Values from experiment

According to lab measurements, SiO2 (quartz, clamped, along plate thickness) has a static permittivity of 4.5. According to lab measurements, C (diamond, CVD diamond) has a static permittivity of 5.2. In the laboratory, (Mg0.95Zn0.05)2TiO4 (Fd-3m, ceramic, spinel, at microwave frequency) shows a static permittivity of 15.48. In the laboratory, Sr0.6Ca2.4Ti2O7 (ceramic, microwave frequency) shows a static permittivity of 60. According to lab measurements, Ta2O5 (film, sol-gel film annealed at 700 C, some voids, thin SiO2 interlayer possible) has a static permittivity of 23. In the laboratory, K0.538Na0.462NbO3 (orthorhombic, at 10 kHz, pseudocubic direction, along [001], 298 K) shows a static permittivity of 143. In the laboratory, Ta2O5 (film, thin ALD film after rapid thermal annealing at 700 C) shows a static permittivity of 21. In the laboratory, K0.8Na0.2NbO3 (orthorhombic, [001]c-poled multidomain, clamped (constant strain), along [100]) shows a static permittivity of 320. In the laboratory, S (principal axis III) shows a static permittivity of 4.61. According to lab measurements, BeO (ceramic, technical ceramic, >99% BeO) has a static permittivity of 6.5. In the laboratory, Bi12TiO20 (I23, sillenite) shows a static permittivity of 48. According to lab measurements, Sm(Co0.5Ti0.5)O3 (ceramic, orthorhombic perovskite, at microwave frequencies) has a static permittivity of 26. According to lab measurements, Al2O3 (film, spin coated and annealed) has a static permittivity of 9.7. According to lab measurements, Ba0.917Ca0.083TiO3 (ceramic, poled, clamped; 95 wt% BaTiO3, 5 wt% CaTiO3, in the basal plane, 298 K) has a static permittivity of 1000. According to lab measurements, S (orthorhombic, at 75 cm wavelength, along a) has a static permittivity of 3.62. In the laboratory, MgWO4 (P2/c, ceramic, wolframite, microwave frequency) shows a static permittivity of 13.5. According to lab measurements, Cr2O3 (R-3c, corundum, at about 1 MHz and above, along a, 303 K) has a static permittivity of 13. In the laboratory, Li2Mg3ZrO6 (ceramic, at microwave frequency) shows a static permittivity of 12.6. In the laboratory, Gd2O3 (Ia-3, cubic bixbyite) shows a static permittivity of 20. According to lab measurements, BaGd2Ti4O12 (ceramic, at 1 MHz) has a static permittivity of 68. According to lab measurements, KTa0.47Nb0.50Ti0.03O3 (film, at 12.5 GHz, 350 nm film on R-plane sapphire) has a static permittivity of 450. According to lab measurements, CdSe has a static permittivity of 9.44. According to lab measurements, NaF (at 1 kHz, 293 K) has a static permittivity of 5.1. According to lab measurements, RbHSO4 (epsilon11, at 100 kHz, along x1, 298 K) has a static permittivity of 7. In the laboratory, GaAs (zincblende, high-resistivity, oscillator fit to infrared data, 300 K) shows a static permittivity of 12.8. In the laboratory, CdTe (cubic) shows a static permittivity of 9.7. According to lab measurements, Ba3MgTa2O9 (ceramic, complex perovskite, at 10 GHz) has a static permittivity of 25. According to lab measurements, Eu2BaCu0.25Zn0.75O5 (ceramic, microwave frequency) has a static permittivity of 17.2. In the laboratory, Ba0.75Sr0.25TiO3 (film, epitaxial film on SrTiO3(111), no change with temperature over measured range, along [111]) shows a static permittivity of 320. According to lab measurements, SiO2 (α-quartz, constant stress, in the basal plane) has a static permittivity of 4.52. In the laboratory, (BiFeO3)0.71(BaTiO3)0.29 (ceramic, with 1.0% MnO2 added) shows a static permittivity of 694. In the laboratory, RbBr (Fm-3m, NaCl structure, at 1 MHz, 309 K) shows a static permittivity of 4.85.